Laboratory data

GaN (P63mc, wurtzite, 298 K) | experimental | thermal conductivity 2.3 W/(cm K)
SiC (6H, 300 K) | experimental | thermal conductivity 5 W/(cm K)
Ge | experimental | thermal conductivity 0.65 W/(cm K)
Ta (2500 K) | experimental | thermal conductivity 0.619 W/(cm K)
ThO2 (500 K) | experimental | thermal conductivity 0.06 W/(cm K)
Al6Si2O13 (polycrystal, mullite, electrocast, aligned needles, along c, 740.2 K) | experimental | thermal conductivity 0.0502 W/(cm K)
Be3Al2Si6O18 (P6/mcc, beryl, golden beryl variety, along c, 319 K) | experimental | thermal conductivity 0.0384 W/(cm K)
HgTe (zincblende, 300 K) | experimental | thermal conductivity 0.026 W/(cm K)
W (3400 K) | experimental | thermal conductivity 0.9 W/(cm K)
NaCl (300 K) | experimental | thermal conductivity 0.0578 W/(cm K)
Y3Fe5O12 (70 K) | experimental | thermal conductivity 0.41 W/(cm K)
Se (along c, 298 K) | experimental | thermal conductivity 0.0452 W/(cm K)
Fe (Im-3m, bcc, 303 K) | experimental | thermal conductivity 0.724 W/(cm K)
AgI (290 K) | experimental | thermal conductivity 0.004 W/(cm K)
InP (polycrystal, n-type, n = 2e16 cm-3 at 77 K, 220 K) | experimental | thermal conductivity 1.14 W/(cm K)
Pt (high-purity, 1000 K) | experimental | thermal conductivity 0.787 W/(cm K)
ZnTe (F-43m, zincblende, 300 K) | experimental | thermal conductivity 0.18 W/(cm K)
NiO (273 K) | experimental | thermal conductivity 0.4 W/(cm K)
B (β, rhombohedral, averaged over crystal directions, 290 K) | experimental | thermal conductivity 0.27 W/(cm K)
Si (solid near its melting point) | experimental | thermal conductivity 0.22 W/(cm K)
Mo (provisional value, 373.2 K) | experimental | thermal conductivity 1.35 W/(cm K)
Al (600 K) | experimental | thermal conductivity 2.32 W/(cm K)
Sc (P63/mmc, hcp (α), 298 K) | experimental | thermal conductivity 0.157 W/(cm K)
Ag (purity at least 99.9%, 100 K) | experimental | thermal conductivity 4.5 W/(cm K)